Q: What refractive index has been measured for SiO2 (at 589 nm, tridymite, mean index)?
A: 1.48.

Q: What refractive index has been measured for ZnSO4(H2O)7 (P212121, at 589 nm, goslarite, least principal value)?
A: 1.457.

Q: What refractive index has been measured for TiO2 (at 589 nm, brookite, middle principal value)?
A: 2.586.

Q: What refractive index has been measured for PbMoO4 (I41/a, at 577 nm, in the basal plane)?
A: 2.416.

Task: give the experimental result for FeCr2O4 (Fd-3m, chromite, spinel, natural mineral).
Answer: refractive index 2.08

Q: What refractive index has been measured for Rb2Fe(SO4)2(H2O)6 (monoclinic, least principal value)?
A: 1.4815.

Q: What refractive index has been measured for MgAl2O4 (Fd-3m, ceramic, at 2000 nm, spinel)?
A: 1.702.

Task: give the experimental result for CsI (at 20000 nm).
Answer: refractive index 1.727

Q: What refractive index has been measured for Dy2O3?
A: 2.09.

Q: What refractive index has been measured for Cr (at 650 nm, polished bulk metal)?
A: 3.94.

Q: What refractive index has been measured for Yb2O3 (film, at 550 nm)?
A: 1.75.

Task: give the experimental result for NH4VO3 (at 589 nm, least principal value).
Answer: refractive index 1.828

Q: What refractive index has been measured for Mn4Al2(CO3)(OH)12(H2O)3 (P6322, at 589 nm, charmarite-2H, in the basal plane)?
A: 1.587.

Task: give the experimental result for Cu3(CO3)2(OH)2 (P21/c, at 589 nm, azurite, middle principal value).
Answer: refractive index 1.758

Task: give the experimental result for TiO2 (I41/amd, at 579 nm, anatase, along c, 298 K).
Answer: refractive index 2.4939

Task: give the experimental result for Fe2TiO5 (at 589 nm, pseudobrookite).
Answer: refractive index 2.39